Measured properties

| compound | zone-centre TO phonon [cm⁻¹], measured |
|---|---|
| InP (300 K) | 307 |
| Ga0.52In0.48P (F-43m, film, zincblende, random alloy, weak forbidden peak) | 330 |
| Si (film, P-doped polycrystalline film, PH3/SiH4 1.0%, partly amorphous, 298 K) | 515.73 |
| AlN (P63mc, wurtzite, E1) | 670.8 |